MnWO4 (at 589 nm, huebnerite, middle principal value) by measurement -> refractive index 2.22
TiO2 (at 589.3 nm, rutile, average over directions) by measurement -> refractive index 2.755
Fe2(SO4)3(H2O)10 (at 589 nm, quenstedtite, greatest principal value) by measurement -> refractive index 1.594
MgFe2O4 (at 589 nm) by measurement -> refractive index 2.35
(CaO)4(Al2O3)(H2O)19 (at 589 nm, α2, along c) by measurement -> refractive index 1.485
BeAl2O4 (at 589 nm, chrysoberyl, natural alexandrite, Ceylon, middle principal value) by measurement -> refractive index 1.749
Rb (film, at 578 nm) by measurement -> refractive index 0.164
K0.6Li0.36Nb1.04O3.08 (at 633 nm, tetragonal tungsten bronze, in the basal plane, 298 K) by measurement -> refractive index 2.28
Pd(NH3)2I2 (least principal value) by measurement -> refractive index 1.777
Si (median index) by measurement -> refractive index 3.49
InAs (at 3000 nm) by measurement -> refractive index 3.523
TiO2 (at 589 nm, brookite, greatest principal value) by measurement -> refractive index 2.7
Al2O3 (amorphous, film, plasma-anodized) by measurement -> refractive index 1.639
CaF2 (at 728 nm) by measurement -> refractive index 1.431
Zn2AsO4(OH) (at 589 nm, paradamite, least principal value) by measurement -> refractive index 1.726
NiSiF6(H2O)6 (at 589 nm, in the basal plane) by measurement -> refractive index 1.391